Measured properties

compound & method & cohesive energy [eV per atom] \\
\hline
Ti (sublimation energy) & experiment & 4.9 \\